Reported measurements

Be2SiO4 (R-3, phenakite, measured specific gravity) was studied experimentally, and its density equals 2.98 g/cm³. RbMnCl3 (P63/mmc, hexagonal, hexagonal BaTiO3 type) was studied experimentally, and its density equals 3.107 g/cm³. Pu2O2S was studied experimentally, and its density equals 9.95 g/cm³. As measured, CuCaAsO4OH (P212121, conichalcite) is found to have a density of 4.33 g/cm³. As measured, PbAl3(AsO4)(SO4)(OH)6 (hidalgoite, calculated from unit cell) is found to have a density of 4.27 g/cm³. Cr7C3 (P31c, trigonal) was studied experimentally, and its density equals 6.915 g/cm³. As measured, Eu2(SO4)3(H2O)8 (Cc) is found to have a density of 3.02 g/cm³. Mg2SiO4 (Imma, β, wadsleyite, calculated from X-ray cell) was studied experimentally, and its density equals 3.477 g/cm³. MoB2 (hexagonal) was studied experimentally, and its density equals 7.78 g/cm³. As measured, Al2SiO5 (andalusite, specific gravity of natural mineral) is found to have a density of 3.15 g/cm³. Ta4.5Si (hexagonal) was studied experimentally, and its density equals 12.86 g/cm³. As measured, Cs2GeF6 (Fm-3m, I1_1) is found to have a density of 4.1 g/cm³. Ca4Si3O9(OH)2 (foshagite) was studied experimentally, and its density equals 2.7 g/cm³. Mn(OH)2 (P-3m1, pyrochroite, calculated from X-ray cell) was studied experimentally, and its density equals 3.268 g/cm³. Al2(SeO4)3 (R-3, powder, rhombohedral) was studied experimentally, and its density equals 3.56 g/cm³. XeF4 (P21/c, monoclinic, from unit cell) was studied experimentally, and its density equals 4.04 g/cm³.